Values from experiment

BeSO4 (α, tetragonal, 298 K) by measurement -> heat capacity 20.48 cal/(mol K)
I2 (298 K) by measurement -> heat capacity 13.07 cal/(mol K)
Na2S2O3(H2O)5 (273 to 307 K) by measurement -> heat capacity 86.2 cal/(mol K)
Al2SiO5 (298 K) by measurement -> heat capacity 29.24 cal/(mol K)
As (298.15 K) by measurement -> heat capacity 5.892 cal/(mol K)
KOH (298.15 K) by measurement -> heat capacity 15.51 cal/(mol K)
Cu2Se (293 K) by measurement -> heat capacity 21.6 cal/(mol K)
Ag2Te (298 K) by measurement -> heat capacity 20.9 cal/(mol K)
Th (298.15 K) by measurement -> heat capacity 6.532 cal/(mol K)
Pt (fcc) by measurement -> heat capacity 6.185 cal/(mol K)
U3O7 (β, tetragonal, 298 K) by measurement -> heat capacity 51.51 cal/(mol K)
PdTe (298 K) by measurement -> heat capacity 12.23 cal/(mol K)
As (α grey, 298 K) by measurement -> heat capacity 5.9 cal/(mol K)
Cu2S (α, 298 K) by measurement -> heat capacity 18.24 cal/(mol K)
SrSO4 (298 K) by measurement -> heat capacity 25.76 cal/(mol K)
NaN3 (mean over the temperature range, 273 to 373 K) by measurement -> heat capacity 19.1 cal/(mol K)
ZnWO4 (298 K) by measurement -> heat capacity 29.03 cal/(mol K)
HgS (mean value over a temperature interval, 297 K) by measurement -> heat capacity 11.95 cal/(mol K)
RhO (293 K) by measurement -> heat capacity 12.66 cal/(mol K)
Al2Si2O5(OH)4 (kaolinite, 298 K) by measurement -> heat capacity 58.618 cal/(mol K)
Rb2SiO3 (298 K) by measurement -> heat capacity 28.071 cal/(mol K)
I2 (298.15 K) by measurement -> heat capacity 13.14 cal/(mol K)
Ti (P63/mmc, α, 298 K) by measurement -> heat capacity 5.99 cal/(mol K)
Ge (273.2 K) by measurement -> heat capacity 5.518 cal/(mol K)